Measured properties

- PbNb2O6 (ceramic, poled, along poling axis, along c): static permittivity (measured) 225
- SrTiO3 (film, at 100 kHz, epitaxial film, <100> normal to substrate, 298 K): static permittivity (measured) 320
- Ba(NO2)2(H2O) (unclamped, along c): static permittivity (measured) 6.78
- ZnS (P63mc, wurtzite, directional average, 300 K): static permittivity (measured) 9.6